Experimental results

Researchers measured YbAlO3 (powder, Curie-Weiss fit above 700 K) and found that its Curie-Weiss temperature is -37 K.
When HoRhSi (Pnma, TiNiSi type) is measured, the Curie-Weiss temperature is 10.5 K.
When Ba2ScO3CoAs (polycrystal) is measured, the Curie-Weiss temperature is 56 K.
Researchers measured MgAl0.2Mn1.8O4 (tetragonal spinel) and found that its Curie-Weiss temperature is -375 K.